Measured properties

WO2 (293 K) by measurement -> linear thermal expansion coefficient 2.6 10⁻⁶/K
Al2O3 (mean value) by measurement -> linear thermal expansion coefficient 8.1 10⁻⁶/K
PrN (90 to 700 K) by measurement -> linear thermal expansion coefficient 13 10⁻⁶/K
Y2Mo3O12 (Pbcn, orthorhombic, 403 to 1173 K) by measurement -> linear thermal expansion coefficient -12.6 10⁻⁶/K